| formula | static permittivity, experimental |
|---|---|
| PbNb2O6 (eps33, free (constant stress)) | 225 |
| Al6Si2O13 (ceramic, mullite) | 6.4 |
| Ni7Ta14Ti9O60 (ceramic, microwave frequency) | 42 |
| AgCl | 11 |
| InSb (cubic) | 17 |
| BaTiO3 (ceramic, hot-pressed, sub-micron grain size) | 3000 |
| MgF2 (film, evaporated film capacitor) | 6.5 |
| NaCl | 5.5 |
| SiO2 (quartz, in the basal plane) | 4.8 |
| Y2O3 | 10 |
| Eu2BaCuO5 (at microwave frequency) | 17 |
| SiO2 (α-quartz, at 1 kHz, in the basal plane) | 4.5 |
| Ba0.85Ca0.15Ti0.90Zr0.10O3 (ceramic, perovskite, sol-gel powder, 95% dense, 15 um grains) | 2480 |
| NH4H2PO4 (constant strain, along c) | 14 |
| CaAl0.5Nb0.5O3 (ceramic, microwave frequency) | 25 |
| TiO2 (at 1 MHz, along c, 298 K) | 173 |
| GaN (P63mc, wurtzite, directional average) | 9.8 |
| Ba4Sm9.333Ti18O54 (ceramic, at microwave frequencies) | 81 |
| PbNb2O6 (ceramic, thickness direction of transducer element) | 225 |
| HfO2 (film, reactively sputtered, 100-200 nm thick) | 24 |
| Sr(Tb0.5Ta0.5)O3 (ceramic, at microwave frequency) | 29 |
| CaSO4(H2O)2 (gypsum, larger in-plane principal value, along principal axis in ac plane, 102.5 deg from c) | 9.9 |
| SiO (film) | 5.1 |
| ZnSe (cubic, 298 K) | 8.1 |
| LiTaO3 (X-cut, 112° Y-propagation SAW substrate) | 42 |
| Pb(Sc0.5Nb0.5)0.57Ti0.43O3 (ceramic, perovskite, constant stress, near morphotropic phase boundary) | 2500 |
| Al2O3 (ceramic, at 1 MHz, 99.5% purity) | 8.5 |
| InP (300 K) | 12 |
| Yb2BaCu0.75Zn0.25O5 (ceramic, at microwave frequency) | 12 |
| Pb1.1Ti0.1Nb1.9O6 (ceramic, orthorhombic, 94.9% dense, 298 K) | 140 |
| BaTiO3 (ceramic, perovskite, at 10 kHz, 94-96% dense, 3 um grains, 298 K) | 2020 |
| Ca2B6O11(H2O)5 (colemanite, tensor component 33, at 1 kHz, 293 K) | 25 |